Values from experiment

| compound | standard entropy [J/(mol K)], experimental |
|---|---|
| Li2CO3 (298 K) | 90.49 |
| GaPO4 (trigonal) | 104 |